Reported measurements

ZnSO4 (zinkosite, 298.15 K) | measured | standard entropy 110.46 J/(mol K)
BaZrO3 | measured | standard entropy 124.7 J/(mol K)
CaI2 (hexagonal, 298 K) | measured | standard entropy 145.3 J/(mol K)
CsBr (298 K) | measured | standard entropy 113.05 J/(mol K)